The gap in NbBr₅ amounts to 2.0 eV. With a gap of 2.08 eV, FeNb₂O₆ is a semiconductor.